Experimental results

Si3N4 (amorphous, film, at 413.2 nm, 298 K) was studied experimentally, and its refractive index equals 2.1.

ZnS (P63mc, wurtzite, along c) was studied experimentally, and its refractive index equals 2.4.

MgSiO3 (Pbca, at 589 nm, orthopyroxene, least principal value) was studied experimentally, and its refractive index equals 1.6.

As measured, Fe2(SO4)3 (at 589 nm, o, least principal value) is found to have a refractive index of 1.8.